Reported measurements

| formula | heat capacity [J/(mol K)], lab-measured |
|---|---|
| Sb (293 K) | 25 |
| Fe3O4 (magnetite) | 152 |
| K (Im-3m, bcc, 298 K) | 29 |
| TeO2 (298 K) | 61 |
| Al (273 to 373 K) | 26 |
| MgCl2(H2O) (298 K) | 115 |
| PbO (yellow, 298 K) | 48 |
| Al | 24 |